Reported measurements

- LiBO2: melting point (experimental) 843 °C
- Sb (grey): melting point (experimental) 630.7 °C
- CrB2: melting point (experimental) 2188 °C
- Nb3Al (Pm-3n, Cr3Si type, incongruent): melting point (experimental) 2060 °C
- K3YCl6: melting point (experimental) 830 °C
- NaNO3: melting point (experimental) 306 °C
- Fe2SiO4 (Pnma, fayalite, incongruent, to liquid and iron): melting point (experimental) 1205 °C
- ZrB12 (incongruent, approximate): melting point (experimental) 2030 °C